{"formula": "GaAs (300 K)", "source": "lab-measured", "electron mobility [m²/(V s)]": 0.72}